Na3(CrMo6O24H6)(H2O)8 | experimental | unit cell a = 10.91 Å, b = 10.98 Å, c = 6.47 Å
RuP4 (r (CdP4 type), 298 K) | experimental | unit cell a = 4.69 Å, b = 4.68 Å, c = 7.1 Å
Mg3B2(OH)6(PO4)2(H2O)6 (lüneburgite) | experimental | unit cell a = 6.35 Å, b = 9.8 Å, c = 6.3 Å
PrBa2Cu3O7 (powder, orthorhombic, reduced orthorhombicity, O(1) occupancy 0.76, O(5) occupancy 0.26, 298 K) | experimental | unit cell a = 3.88 Å, b = 3.93 Å, c = 11.72 Å
MgAl2O4 (fcc, 298 K) | experimental | unit cell a = 8.08 Å
CdFe2O4 (Fd-3m, ceramic, cubic spinel, 298 K) | experimental | unit cell a = 8.66 Å
KRh2As2 (I4/mmm, ThCr2Si2 type) | experimental | unit cell a = 3.99 Å, c = 13.27 Å
Cu3Sn (D0_a) | experimental | unit cell c = 4.78 Å
PrB4 (tetragonal) | experimental | unit cell a = 7.2 Å, c = 4.11 Å
PaBr5 (β) | experimental | unit cell a = 8.38 Å, b = 11.21 Å, c = 8.95 Å
Np (α, 293 K) | experimental | unit cell a = 4.72 Å, b = 4.89 Å, c = 6.66 Å
LaMnO3 (powder, orthorhombic perovskite, Pbnm) | experimental | unit cell a = 5.54 Å, b = 5.74 Å, c = 7.69 Å